compound, source, thermal conductivity [W/(m K)]
U (298 K), experimental, 26.71
Sb2Te3 (directionally averaged literature value), experimental, 3.08